Laboratory data

GaSb (F-43m, zincblende, acceptor, for Zn) | measured | defect level above the valence band 0.02 eV
Ge (substitutional, acceptor (-/0), for B) | measured | defect level above the valence band 0.01 eV
Si (donor, for Pt) | measured | defect level above the valence band 0.31 eV
Ge (donor, lowest Au level, for Au) | measured | defect level above the valence band 0.04 eV
SiC (P63mc, film, 6H, acceptor, shallow boron, for B) | measured | defect level above the valence band 0.35 eV
GaN (acceptor, for Mg) | measured | defect level above the valence band 0.22 eV
GaN (film, Mn3+/4+ charge transfer level, Mg co-doped, for Mn) | measured | defect level above the valence band 1.11 eV
Ge (acceptor, ionization energy, for In) | measured | defect level above the valence band 0.01 eV
SiC (6H, acceptor, for V) | measured | defect level above the valence band 2.4 eV
Si (donor, carbon- and oxygen-rich crystals, for C interstitial-O interstitial complex) | measured | defect level above the valence band 0.38 eV
Ge (acceptor, first ionization level (E1), for Ni) | measured | defect level above the valence band 0.22 eV
Ge (acceptor, first ionization level (E1), for Mn) | measured | defect level above the valence band 0.16 eV